Values from experiment

Experiment gives HgTe (F-43m, cubic) a zone-centre LO phonon of 138 cm⁻¹.